Reported measurements

As measured, Ca9.5Y0.667(PO4)7 (whitlockite type, noncentrosymmetric to centrosymmetric transition) is found to have a ferroelectric Curie temperature of 1040 K.
Zn0.85Li0.15O (film, from dielectric anomaly) was studied experimentally, and its ferroelectric Curie temperature equals 330 K.
As measured, Ba0.5Sr0.5Nb2O6 (doped with 1% La2O3) is found to have a ferroelectric Curie temperature of 335 K.
As measured, BaTi2O5 (polycrystal, arc-melted, at 100 kHz) is found to have a ferroelectric Curie temperature of 750 K.